Experiments find that ZnO (for Zn-O) has a bond length of 1.98 Å.
Experiment gives MoO3 (shortest of several Mo-O distances, terminal oxygen, for Mo-O) a bond length of 1.671 Å.
Experiments find that Si (for Si-Si) has a bond length of 2.353 Å.
Experiment gives Na2Cu(CN)3(H2O)3 (for C-N) a bond length of 1.13 Å.
Experiments find that As4S4 (mP32, molecular solid, for As-S) has a bond length of 2.24 Å.
Experiments find that Pr2Si2O7 (P21/c, G-type, mean terminal bond, Si(1) tetrahedron, for Si-O) has a bond length of 1.59 Å.
Experiments find that MgSO4(H2O)4 (water-sulfate bond with O...O 2.86 A, for O-H) has a bond length of 0.95 Å.
Experiments find that N4P4Cl8 (K form, ring bond, for P-N) has a bond length of 1.57 Å.